Experimental results

When FeO (fcc Fe lattice) is measured, the Néel temperature is 198 K.
When NH4Fe2F6 is measured, the Néel temperature is 19 K.
Researchers measured Fe (Fm-3m, film, γ (fcc), approximate, 1.8 nm epitaxial film on Cu(001)) and found that its Néel temperature is 80 K.
Researchers measured La1.90Sr0.10Cu0.99Mn0.01O4 (approximate onset of static incommensurate magnetic order) and found that its Néel temperature is 45 K.
When NiF2 (P42/mnm, to weak ferromagnet) is measured, the Néel temperature is 73 K.
When RbFeCl3 (P63/mmc, hexagonal) is measured, the Néel temperature is 2.5 K.
When Sr2VO4 (I4/mmm, powder, K2NiF4 type) is measured, the Néel temperature is 8 K.
Researchers measured CrSb2 and found that its Néel temperature is 273 K.
Researchers measured VF2 (P42/mnm, transition to incommensurate spiral structure along c) and found that its Néel temperature is 7 K.
Researchers measured CeSb0.92Te0.05 (Fm-3m, rocksalt) and found that its Néel temperature is 3.75 K.
Researchers measured BiCrO3 (C2/c, monoclinic C2/c) and found that its Néel temperature is 109 K.
When FePSe3 (R3, FePSe3 type) is measured, the Néel temperature is 123 K.